formula & method & thermal conductivity [W/(m K)] \\
\hline
CaO (ceramic, corrected to zero porosity, 873 K) & experiment & 8.288 \\
LiNbO3 & experiment & 4.6 \\
Ga2O3 (β, along [100], 298 K) & experiment & 9.5 \\
(Sm0.5La0.5)2(Zr0.6Ce0.4)2O7 (ceramic, defect fluorite, average over temperature) & experiment & 0.88 \\